Task: give the experimental result for SiO2 (low quartz, 298.15 K).
Answer: formation enthalpy -910.86 kJ/mol

Task: give the experimental result for Ge3N4 (298 K).
Answer: formation enthalpy -61.9 kJ/mol

Q: What formation enthalpy has been measured for BaCO3 (298 K)?
A: -1218 kJ/mol.

Task: give the experimental result for Be2SiO4 (R-3, phenakite, 298.15 K).
Answer: formation enthalpy -2145.6 kJ/mol